Reported measurements

Experiment gives BaFe2Se3 (powder, for Fe, 4.2 K) a quadrupole splitting of 0.96 mm/s.